According to lab measurements, Au2Mn1.75In0.25 (approximate) has a Néel temperature of 403 K.

In the laboratory, CeInAg2 (Fm-3m, L21 type (Heusler)) shows a Néel temperature of 2.7 K.

In the laboratory, Cr3S4 shows a Néel temperature of 280 K.

According to lab measurements, FeS (P-62c, troilite) has a Néel temperature of 590 K.

In the laboratory, Ba2CoO4 (Pnma, orthorhombic) shows a Néel temperature of 23 K.

In the laboratory, Eu (first-order transition) shows a Néel temperature of 94 K.

In the laboratory, FeNbO4 (ceramic) shows a Néel temperature of 37 K.

According to lab measurements, TbRhGe (Pnma, TiNiSi type) has a Néel temperature of 15 K.

According to lab measurements, Tl2CoF4 has a Néel temperature of 130 K.

In the laboratory, Mn0.78Pd0.22 (γ (fcc-type disordered alloy), approximate value) shows a Néel temperature of 290 K.

In the laboratory, Y0.5Ca0.5MnO3 (perovskite) shows a Néel temperature of 140 K.

In the laboratory, CdCr2O4 (spinel) shows a Néel temperature of 8 K.

According to lab measurements, YCrO3 (orthorhombic distorted perovskite, with weak ferromagnetism) has a Néel temperature of 141 K.

In the laboratory, Eu (Im-3m, bcc, approximate; helical antiferromagnet) shows a Néel temperature of 91 K.

In the laboratory, DyAlO3 (Pnma, orthorhombic) shows a Néel temperature of 3.5 K.

According to lab measurements, NiSb2O4 has a Néel temperature of 47 K.

In the laboratory, YbSi shows a Néel temperature of 1.5 K.

According to lab measurements, Sr2CuO2Cl2 (tetragonal) has a Néel temperature of 256 K.

According to lab measurements, GdAg0.5Au0.5 has a Néel temperature of 138 K.

In the laboratory, Cu2NiGeS4 shows a Néel temperature of 36 K.

In the laboratory, UPt3 (trigonal) shows a Néel temperature of 5.5 K.

In the laboratory, NaMnF4 (non-collinear antiferromagnet) shows a Néel temperature of 13 K.

According to lab measurements, RbFeBr3 has a Néel temperature of 5.5 K.

According to lab measurements, EuCu2Ge2 (I4/mmm, ThCr2Si2 type, approximate) has a Néel temperature of 15 K.

According to lab measurements, HoB6 has a Néel temperature of 6.4 K.

In the laboratory, Dy0.3Er0.7CrO3 (weak ferromagnetism below TN) shows a Néel temperature of 127 K.

In the laboratory, PrBa2Cu2NbO8 (powder, Pr sublattice ordering, for Pr) shows a Néel temperature of 13 K.

In the laboratory, NpPt3 (P63/mmc, TiNi3 type) shows a Néel temperature of 29 K.

In the laboratory, Fe0.5Co0.5Si (cubic, helimagnetic ordering (long-period helix)) shows a Néel temperature of 44 K.

In the laboratory, CoBr2 shows a Néel temperature of 19 K.

In the laboratory, AmO2 (243Am sample; transition not seen by neutron diffraction or Mössbauer) shows a Néel temperature of 8.5 K.

According to lab measurements, PrFeAsO (Fe sublattice ordering, undoped parent) has a Néel temperature of 136 K.